Laboratory data

Task: give the experimental result for Fe9S11 (smythite, relative to metallic Fe, 22.4 T sextet, for Fe, 298 K).
Answer: isomer shift 0.58 mm/s

Q: What isomer shift has been measured for EuPd2Si2 (relative to 151SmF3 source, for Eu, 298 K)?
A: -7.6 mm/s.

Task: give the experimental result for CdFe2O4 (ceramic, against metallic iron, quenched from 1000 C, for Fe, 298 K).
Answer: isomer shift 0.36 mm/s

Q: What isomer shift has been measured for Na2TeO4(H2O)2 (vs 125I/Cu source, for Te, 80 K)?
A: -0.95 mm/s.

Task: give the experimental result for (Mg0.13Fe0.87)3Si2O5(OH)4 (lizardite, against Fe metal; octahedral Fe2+, 30% of area, for Fe, 298 K).
Answer: isomer shift 1.15 mm/s

Task: give the experimental result for Ru(NH3)4(OH)Cl2(H2O)2 (relative to Ru metal, for Ru, 4.2 K).
Answer: isomer shift -0.39 mm/s

Q: What isomer shift has been measured for Fe2O3 (γ (maghemite), centre shift vs Fe, tetrahedral Fe3+, for Fe, 298 K)?
A: 0.22 mm/s.

Task: give the experimental result for CaFe3Si2O8(OH) (ilvaite, Fe2+-Fe3+ electron exchange at A sites, relative to alpha-Fe, for Fe, 295 K).
Answer: isomer shift 0.76 mm/s

Task: give the experimental result for Fe0.95O (wüstite, centre shift vs Fe, tetrahedral Fe3+, 9% component, model-dependent fit, for Fe, 298 K).
Answer: isomer shift 0.6 mm/s

Task: give the experimental result for Ba0.15La0.85CoO3 (relative to Fe metal; high-energy line, high-spin trivalent site, for Fe, 405 K).
Answer: isomer shift 0.48 mm/s

Q: What isomer shift has been measured for Fe0.9Ir0.1 (193Ir 73 keV line, against 193Os/Os source, for Ir, 4.2 K)?
A: 0.413 mm/s.

Task: give the experimental result for (Y0.85Ca0.15)(SrBa)Cu2.49Fe0.01(BO3)0.50O5.50 (P4/mmm, polycrystal, vs metallic Fe at RT; species A, fourfold planar Cu(1) site, for Fe, 298 K).
Answer: isomer shift 0.142 mm/s

Task: give the experimental result for YbCl3 (relative to YbCl2.3, 84 keV transition, for Yb).
Answer: isomer shift 0.2 mm/s

Task: give the experimental result for Fe(OH)2 (vs alpha-Fe; minor component with metallic iron, on carbon electrode in 4 M KOH at -1.2 V, for Fe).
Answer: isomer shift 1.15 mm/s

Q: What isomer shift has been measured for Li0.5Cr1.25Fe1.25O4 (ceramic, spinel, against alpha-Fe, tetrahedral A site, for Fe, 77 K)?
A: 0.38 mm/s.

Q: What isomer shift has been measured for Na2Fe5Si8O22(OH)2 (riebeckite, relative to metallic Fe; Fe2+ at M1 site, for Fe, 298 K)?
A: 1.14 mm/s.